{"formula": "Zn0.9Cu0.1O (film, hydrothermal film, 10 at.% Cu)", "source": "measured", "piezoelectric coefficient d33 [pC/N]": 80}
{"formula": "BaTiO3 (tetragonal, engineered neutral domains, domain size 15 um, along [111], 298 K)", "source": "measured", "piezoelectric coefficient d33 [pC/N]": 274}
{"formula": "ZnO (film, c-axis-oriented laser-deposited film on Au/Cr/Si)", "source": "measured", "piezoelectric coefficient d33 [pC/N]": 8}
{"formula": "AlN (film)", "source": "measured", "piezoelectric coefficient d33 [pC/N]": 4}